[experimental] CaCo2P2 (I4/mmm, ThCr2Si2 type, collapsed structure): Néel temperature = 113 K
[experimental] GdAg: Néel temperature = 140 K
[experimental] Rb2NiF4: Néel temperature = 94.5 K
[experimental] CeB6: Néel temperature = 2.4 K
[experimental] TbP (Fm-3m, NaCl type): Néel temperature = 8 K
[experimental] LaFeO3 (approximate value): Néel temperature = 750 K
[experimental] BaFe2As2 (spin density wave ordering): Néel temperature = 138 K
[experimental] Fe1.03Se0.25Te0.75 (approximate, incommensurate magnetic order): Néel temperature = 40 K
[experimental] NiVO3 (ilmenite type, triclinic): Néel temperature = 153 K
[experimental] FeTiO3 (R-3, ilmenite): Néel temperature = 56 K
[experimental] Sr0.9Ce0.1MnO3 (I4/mcm, tetragonal perovskite, C-type order, approximate): Néel temperature = 290 K
[experimental] FeOOH (β): Néel temperature = 299 K
[experimental] PuSb (Fm-3m, NaCl type): Néel temperature = 85.3 K
[experimental] LaFe12B6 (R-3m, SrNi12B6 type, peak in magnetization at 3 T): Néel temperature = 36 K
[experimental] CeC2 (I4/mmm, CaC2 type): Néel temperature = 30 K
[experimental] NiS (P63/mmc, NiAs type, first-order transition): Néel temperature = 265 K
[experimental] Pb2Sr2TbCu3O8 (Tb sublattice, two-dimensional long-range order): Néel temperature = 5.3 K
[experimental] YBa2Cu3O6.3 (oxygen content approximate): Néel temperature = 260 K
[experimental] TbSr2Cu2.69Mo0.31O7 (Tb ordering, for Tb): Néel temperature = 5.4 K
[experimental] EuFe2As2 (I4/mmm, ThCr2Si2 type, ordering of Eu2+ moments, for Eu): Néel temperature = 19 K
[experimental] KNiF3: Néel temperature = 246.55 K
[experimental] CoO (approximate): Néel temperature = 289 K
[experimental] TbCrO3 (ordering of Tb3+ moments only): Néel temperature = 3 K
[experimental] CoCl2(H2O)2 (C2/m): Néel temperature = 18 K
[experimental] Er2PtSi3 (Fddd, polycrystal, Ba2LiSi3 type): Néel temperature = 5.4 K
[experimental] PbCuSO4(OH)2 (P21/m, linarite, incommensurate helical order): Néel temperature = 2.8 K
[experimental] CoO (f.c.c., weighted mean of several measurement methods): Néel temperature = 291 K
[experimental] Sr2CoReO6 (I4/m, double perovskite): Néel temperature = 65 K
[experimental] GdAlO3: Néel temperature = 3.9 K
[experimental] Ce0.5Cu3Ti4O12 (G-type): Néel temperature = 24 K
[experimental] BiFeO3 (R3c, rhombohedral perovskite, approximate): Néel temperature = 673 K
[experimental] Au2Mn (body-centred tetragonal): Néel temperature = 363 K